In the laboratory, AgBr (bromyrite, 473 K) shows an elastic constant C12 of 28.4 GPa.

According to lab measurements, Li2B4O7 (298 K) has an elastic constant C12 of 8.9 GPa.

In the laboratory, CaCO3 (R-3c, calcite) shows an elastic constant C12 of 57.9 GPa.

According to lab measurements, Al (300 K) has an elastic constant C12 of 60.7 GPa.

In the laboratory, Ti (P63/mmc, hcp, 298 K) shows an elastic constant C12 of 85.98 GPa.

According to lab measurements, SiO2 (quartz, adiabatic) has an elastic constant C12 of 7.662 GPa.

In the laboratory, BaO shows an elastic constant C12 of 50 GPa.

According to lab measurements, Hg3Ga2Te6 (77 K) has an elastic constant C12 of 24.9 GPa.

In the laboratory, CaFeSi2O6 (hedenbergite, 298 K) shows an elastic constant C12 of 69 GPa.

According to lab measurements, MgO (Fm-3m, periclase, 293 K) has an elastic constant C12 of 99.1 GPa.

According to lab measurements, Ni (zero magnetic field, 298 K) has an elastic constant C12 of 153 GPa.

According to lab measurements, Be (P63/mmc, hcp α, 99.1% pure, 573 K) has an elastic constant C12 of 14.6 GPa.

In the laboratory, CdTe (298 K) shows an elastic constant C12 of 36.81 GPa.

In the laboratory, Mg2SiO4 (forsterite, 298 K) shows an elastic constant C12 of 63.9 GPa.

In the laboratory, GaAs (F-43m, zincblende, pure) shows an elastic constant C12 of 53.2 GPa.

In the laboratory, NaCl (295 K) shows an elastic constant C12 of 12.9 GPa.

In the laboratory, SrCO3 (strontianite (aragonite type), 298 K) shows an elastic constant C12 of 63.2 GPa.

In the laboratory, Na (adiabatic, 298 K) shows an elastic constant C12 of 6.2 GPa.

According to lab measurements, NiAl (Pm-3m, B2) has an elastic constant C12 of 143.2 GPa.

In the laboratory, CaSO4 (anhydrite) shows an elastic constant C12 of 16.5 GPa.

In the laboratory, TiN (film, cubic, epitaxial (001) film on MgO) shows an elastic constant C12 of 165 GPa.

According to lab measurements, LiF (Fm-3m, NaCl type, adiabatic, 298 K) has an elastic constant C12 of 47.67 GPa.

In the laboratory, LiF shows an elastic constant C12 of 47 GPa.

In the laboratory, Ni (fcc, 0 K) shows an elastic constant C12 of 150.8 GPa.

In the laboratory, Ag (Fm-3m, fcc, 298 K) shows an elastic constant C12 of 89.7 GPa.

According to lab measurements, TiN (film, cubic single-crystal film) has an elastic constant C12 of 165 GPa.

According to lab measurements, Ba has an elastic constant C12 of 8 GPa.

In the laboratory, C (cubic) shows an elastic constant C12 of 125 GPa.

In the laboratory, MgSiO3 (perovskite, 295 K) shows an elastic constant C12 of 117 GPa.

In the laboratory, CsI (293 K) shows an elastic constant C12 of 6.6 GPa.

In the laboratory, SiO2 (β-quartz, 873 K) shows an elastic constant C12 of 19 GPa.

In the laboratory, Sn (white, 300 K) shows an elastic constant C12 of 59.4 GPa.